As measured, Tc (P63/mmc, hcp) is found to have a melting point of 2500 K.
Ta (Im-3m, bcc) was studied experimentally, and its melting point equals 3269 K.
CaLi(PO3)3 (long-chain polyphosphate, incongruent) was studied experimentally, and its melting point equals 1040 K.
UO2 (stoichiometric) was studied experimentally, and its melting point equals 3120 K.
As measured, PbS (cubic) is found to have a melting point of 1390 K.
As measured, Bi (trigonal) is found to have a melting point of 545 K.
As measured, GeCl4 is found to have a melting point of 221.6 K.
As measured, B5H9 is found to have a melting point of 226.5 K.
SrF2 was studied experimentally, and its melting point equals 1750 K.
As measured, LaPO4 (monazite) is found to have a melting point of 2345 K.
As measured, Na2W6O19 (incongruent) is found to have a melting point of 1186 K.
S (P2/c, γ (monoclinic S8)) was studied experimentally, and its melting point equals 380 K.